Task: give the experimental result for SiO2 (amorphous, fibre).
Answer: thermal conductivity 1.4 W/(m K)

Q: What thermal conductivity has been measured for BN (ceramic, hot-pressed, parallel to pressing direction, 298 K)?
A: 20 W/(m K).

Q: What thermal conductivity has been measured for Al2O3 (hexagonal, 500 K)?
A: 24.2 W/(m K).

Q: What thermal conductivity has been measured for Al2O3 (ceramic, 99.5% alumina, bulk density 3.85 g/cm3, 323 K)?
A: 28.5 W/(m K).

Q: What thermal conductivity has been measured for BN (P63/mmc, ceramic, hexagonal, hot isostatically pressed, along a, 1273 K)?
A: 20 W/(m K).

Q: What thermal conductivity has been measured for Cr (highest-purity specimen, 600 K)?
A: 81 W/(m K).

Task: give the experimental result for NaF (polycrystal, pressed compact, 298 K).
Answer: thermal conductivity 9.2 W/(m K)

Task: give the experimental result for Mo (293 K).
Answer: thermal conductivity 132 W/(m K)

Task: give the experimental result for AlN (P63mc, ceramic, wurtzite, highest measured for ceramic, 298 K).
Answer: thermal conductivity 260 W/(m K)

Q: What thermal conductivity has been measured for U (73 K)?
A: 20 W/(m K).

Task: give the experimental result for AlSb (p-type, Hall constant 7.0 cm3/C at 300 K, 150 K).
Answer: thermal conductivity 115 W/(m K)

Task: give the experimental result for Mo (573 K).
Answer: thermal conductivity 130 W/(m K)

Q: What thermal conductivity has been measured for U (unirradiated, 700 K)?
A: 33.23 W/(m K).

Task: give the experimental result for SiC (ceramic, β cubic, CVD material, 1600 K).
Answer: thermal conductivity 34.6 W/(m K)

Q: What thermal conductivity has been measured for Bi2Te2.1Se0.9 (doped thermoelectric material)?
A: 1.2 W/(m K).

Task: give the experimental result for AlN (ceramic, hot-pressed, 2% porosity).
Answer: thermal conductivity 150 W/(m K)

Q: What thermal conductivity has been measured for Be (P63/mmc, hcp, 1073 K)?
A: 80.3 W/(m K).

Task: give the experimental result for Al2O3 (typical value, 873.2 K).
Answer: thermal conductivity 9.2 W/(m K)

Task: give the experimental result for Ag0.949Pd0.051.
Answer: thermal conductivity 220 W/(m K)

Q: What thermal conductivity has been measured for Al (99.99%, 100 K)?
A: 300 W/(m K).

Q: What thermal conductivity has been measured for Zr (373 K)?
A: 19.8 W/(m K).

Q: What thermal conductivity has been measured for Ca0.5Sr0.5Zr4P6O24 (ceramic, 1273 K)?
A: 1 W/(m K).

Q: What thermal conductivity has been measured for Al (573 K)?
A: 230.1 W/(m K).

Q: What thermal conductivity has been measured for TiO1.04 (77 K)?
A: 7.1 W/(m K).